Measured properties

## MoS2 (6e+15 carriers per cm³, n-type natural crystal, in the basal plane, Hall)
Measured results
electron mobility: 57 cm²/(V s)

## Al0.7Ga0.3N (film, 3.3e+19 carriers per cm³, Si-doped, n-type, Hall, 298 K)
Measured results
electron mobility: 25 cm²/(V s)

## InSb (film, 4.2e+16 carriers per cm³, n-type, MBE grown at 280 C, Hall, 300 K)
Measured results
electron mobility: 20300 cm²/(V s)

## MnO2 (4.9e+19 carriers per cm³, β, n-type, pyrolytic from manganese nitrate at 250 °C, Hall)
Measured results
electron mobility: 1.2 cm²/(V s)

## GaP (very lightly doped limit, 300 K)
Measured results
electron mobility: 200 cm²/(V s)

## SiC (P63mc, 6H, N-doped, average over samples, Hall factor taken as 1, Hall, 298 K)
Measured results
electron mobility: 320 cm²/(V s)

## Cd3As2 (amorphous, film, 3.3e+17 carriers per cm³, Hall, 300 K)
Measured results
electron mobility: 39 cm²/(V s)

## WO3
Measured results
electron mobility: 6.5 cm²/(V s)

## AlAs (F-43m, zinc blende, intrinsic or lightly doped, 300 K)
Measured results
electron mobility: 294 cm²/(V s)

## InP (2.6e+07 carriers per cm³, Fe-doped semi-insulating, n-type, as grown)
Measured results
electron mobility: 1800 cm²/(V s)

## SiC (P63mc, 4H, donor doping 1e16 cm-3, along c)
Measured results
electron mobility: 800 cm²/(V s)

## SiC (P63mc, 4H, along c)
Measured results
electron mobility: 900 cm²/(V s)

## PbTe0.997I0.003 (Fm-3m, 2.3e+19 carriers per cm³, rock salt, n-type, Hall, 298 K)
Measured results
electron mobility: 206 cm²/(V s)

## InP (film, 5e+15 carriers per cm³, n-type epitaxial layer, carriers = net donor density, Hall, 300 K)
Measured results
electron mobility: 5240 cm²/(V s)

## GaP (F-43m, 1e+18 carriers per cm³, zincblende, low impurity and defect content)
Measured results
electron mobility: 100 cm²/(V s)

## In2O3 (film, Ti-doped, Ti/(In+Ti) about 1.7 at.%, as-deposited, approximate maximum)
Measured results
electron mobility: 80 cm²/(V s)